Measured properties

Task: give the experimental result for LiBH4(NH3) (powder).
Answer: unit cell b = 4.464 Å, c = 14.342 Å

Task: give the experimental result for YB2 (P6/mmm, AlB2 type).
Answer: unit cell a = 3.3 Å

Q: What unit cell has been measured for KMnO4 (barite type)?
A: a = 9.105 Å, b = 5.72 Å, c = 7.425 Å.

Task: give the experimental result for BaNa(P3O9)(H2O)3.
Answer: unit cell a = 7.035 Å, b = 9.047 Å, c = 9.88 Å